By experiment, one obtains for GaAs (for the Si(Ga)-Si(As) pair, from fits to concentration-dependent profiles; Cr-doped GaAs, for Si, 1123 to 1323 K) an activation energy of diffusion of 2.5 eV.
By experiment, one obtains for Ti (β, for H) an activation energy of diffusion of 0.29 eV.
Measurements on KCl (from mobility, for Cu) yield an activation energy of diffusion of 1.3 eV.
By experiment, one obtains for Mo (for H, 798 to 898 K) an activation energy of diffusion of 0.36 eV.
Measurements on Si (enhanced effective diffusion, supersaturated B from doped oxide source, for B) yield an activation energy of diffusion of 2.1 eV.
By experiment, one obtains for GaAs (for Se) an activation energy of diffusion of 4.1 eV.
Measurements on SiC (for B, 2123 to 2523 K) yield an activation energy of diffusion of 5.6 eV.
By experiment, one obtains for NaCl (high impurity concentration limit, migration energy only, for Zn, 823 to 1053 K) an activation energy of diffusion of 0.51 eV.
Measurements on Hg0.8Cd0.2Te (fast component, vacancy branch at low Hg pressure (0.1 atm), for Hg, 623 to 773 K) yield an activation energy of diffusion of 2.1 eV.
Measurements on Cu (Fm-3m, fcc, for Cu) yield an activation energy of diffusion of 2.1 eV.
By experiment, one obtains for Si (substitutional Au, vacancy mechanism, for Au) an activation energy of diffusion of 2.1 eV.
By experiment, one obtains for ZrSiO4 (I41/amd, zircon, for Hf, in the basal plane, 1673 to 1923 K) an activation energy of diffusion of 8.5 eV.